Reported measurements

By experiment, one obtains for KBe2BO3F2 (at 400 nm, in the basal plane) a refractive index of 1.487.
Measurements on Ge (at 7000 nm) yield a refractive index of 4.01.
By experiment, one obtains for BeAl2O4 (at 589 nm, orthorhombic, greatest principal value) a refractive index of 1.754.
Measurements on CaCO3 (at 589 nm, uniaxial negative polymorph, along c) yield a refractive index of 1.486.
By experiment, one obtains for NaCl a refractive index of 1.55.
By experiment, one obtains for PbSe (Fm-3m, rock-salt, near infrared) a refractive index of 4.85.
By experiment, one obtains for BaAl2(CO3)2(OH)4(H2O)3 (P-1, at 589 nm, hydrodresserite, least principal value) a refractive index of 1.502.
By experiment, one obtains for SiO2 (amorphous, film, laser-CVD film deposited at 520 K) a refractive index of 1.48.
By experiment, one obtains for KH2PO4 (at 347 nm, along c) a refractive index of 1.487.
Measurements on Cu2SO5 (at 589 nm, dolerophane, greatest principal value) yield a refractive index of 1.88.
Measurements on MgS (at 589 nm, cubic, 298 K) yield a refractive index of 2.271.
By experiment, one obtains for Al2SiO5 (at 589 nm, andalusite, single listed index) a refractive index of 1.64.
By experiment, one obtains for TiO1.90 (film, at 632.8 nm, ALD at 230 C, as deposited) a refractive index of 2.32.
By experiment, one obtains for Mg3(AsO4)2(H2O)8 (at 589 nm, greatest principal value) a refractive index of 1.596.
Measurements on Al2O3 (calcined alumina, at least 99.1% pure) yield a refractive index of 1.765.
By experiment, one obtains for CdO (Fm-3m, at 589 nm, monteponite (halite type)) a refractive index of 2.49.
By experiment, one obtains for ZnSe (at 10000 nm, Kodak Irtran 4) a refractive index of 2.407.
Measurements on MgPt(CN)4(H2O)7 (at 589 nm, in the basal plane, 298 K) yield a refractive index of 1.5608.
Measurements on HgGa2S4 (at 11000 nm, along c) yield a refractive index of 2.329.
Measurements on As2S3 (at 671 nm, orpiment, least principal value) yield a refractive index of 2.4.
Measurements on BaTiSi3O9 (at 589 nm, benitoite, greatest principal value) yield a refractive index of 1.804.
By experiment, one obtains for BaTiO3 (at 633 nm, cubic, above Curie temperature (120 C)) a refractive index of 2.42.
By experiment, one obtains for Mg(OH)2 (at 589 nm, trigonal, in the basal plane) a refractive index of 1.559.
Measurements on Cs2SO4 (at 656 nm, greatest principal value) yield a refractive index of 1.5637.
Measurements on BiF3 (film, at 10000 nm) yield a refractive index of 1.66.
Measurements on AsS (at 600 nm, realgar, middle principal value, 298 K) yield a refractive index of 2.67.
By experiment, one obtains for Se (at 3390 nm, γ, hexagonal, in the basal plane, 296 K) a refractive index of 2.65.
Measurements on Ca3SiO5 (at 589 nm, hatrurite, biaxial crystals, least principal value) yield a refractive index of 1.716.
Measurements on MgCO3(H2O)3 (P21/c, at 589 nm, nesquehonite, greatest principal value) yield a refractive index of 1.527.
By experiment, one obtains for Fe (at 387.5 nm) a refractive index of 2.12.
By experiment, one obtains for CaAlB3O7 (Cmme, at 589 nm, johachidolite, greatest principal value) a refractive index of 1.726.
By experiment, one obtains for Ca(H2PO4)2(H2O) (at 589 nm, triclinic, greatest principal value) a refractive index of 1.527.